Experimental results

Experiment gives Na2CuP1.5As0.5O7 (C2/c, powder, β-Na2CuP2O7 type, X-ray density, 298 K) a density of 3.22 g/cm³.
Experiment gives Cu (electrolytic (ETP), typical value, 298 K) a density of 8.94 g/cm³.
Experiments find that BaCl2 has a density of 3.92 g/cm³.
Experiment gives I8Si44.5I1.5 (X-ray density from lattice parameters) a density of 3.6 g/cm³.
Experiment gives PbS (298 K) a density of 7.61 g/cm³.
Experiments find that Cu(IO3)2 (288 K) has a density of 5.24 g/cm³.
Experiment gives Si (4 K) a density of 2.33 g/cm³.
Experiments find that Th (180 K) has a density of 11.74 g/cm³.
Experiments find that B(OH)3 (sassolite) has a density of 1.45 g/cm³.
Experiments find that Ag (fcc) has a density of 10.43 g/cm³.
Experiment gives Na3K(AlSiO4)4 (P63, nepheline) a density of 2.619 g/cm³.
Experiments find that HfN has a density of 14 g/cm³.
Experiments find that V (Im-3m, bcc) has a density of 6.015 g/cm³.
Experiments find that Se (β monoclinic, 293 K) has a density of 4.352 g/cm³.
Experiment gives SrSeO4 (P21/c, monoclinic) a density of 4.23 g/cm³.
Experiments find that USi3 (ι, cubic) has a density of 8.15 g/cm³.
Experiments find that Al2SiO5 (Pnma, sillimanite, true density, raw mineral) has a density of 3.23 g/cm³.
Experiment gives Pu (γ, in the phase's stability range above 206 C) a density of 17.2 g/cm³.
Experiment gives ZnSe (Kodak Irtran 4) a density of 5.27 g/cm³.
Experiments find that Na0.05Ca0.95Al1.95Si2.05O8 (anorthite, from specific gravity) has a density of 2.75 g/cm³.
Experiment gives CaZrSi3O9(H2O)2 (P63/mmc, calcium catapleiite) a density of 2.77 g/cm³.
Experiment gives Li2SO4(H2O) (specific gravity) a density of 2.06 g/cm³.
Experiments find that Mg(OH)2 (P-3m1, brucite, relative density of mineral) has a density of 2.39 g/cm³.
Experiments find that Cu2O (cubic) has a density of 6.04 g/cm³.
Experiments find that Ag3Sb (Pmm2, dyscrasite, calculated from X-ray cell) has a density of 9.72 g/cm³.
Experiments find that SiO2 (amorphous, fused silica, fiber, nearly pure silica) has a density of 2.2 g/cm³.
Experiments find that P4S3 (specific gravity at 17 C, 290 K) has a density of 2.03 g/cm³.
Experiment gives ZnP2 (P43212, tetragonal) a density of 3.51 g/cm³.
Experiments find that K2S5 has a density of 2.13 g/cm³.
Experiment gives Gd3Sc2Ga3O12 (Ia-3d, garnet) a density of 6.44 g/cm³.
Experiment gives Al2SiO5 (kyanite, mineral specific gravity) a density of 3.63 g/cm³.
Experiments find that Cu(NO3)2(H2O)6 (given as specific gravity) has a density of 2.074 g/cm³.